{"formula": "Zn0.972Cd0.005Mn0.023S (F-43m, zincblende)", "source": "lab-measured", "unit cell": "a = 5.401 Å"}
{"formula": "CeB6 (polycrystal)", "source": "lab-measured", "unit cell": "a = 4.142 Å"}
{"formula": "LiIO3 (E2_3 type)", "source": "lab-measured", "unit cell": "a = 5.48 Å, c = 5.17 Å"}
{"formula": "FeB (B27)", "source": "lab-measured", "unit cell": "a = 4.061 Å"}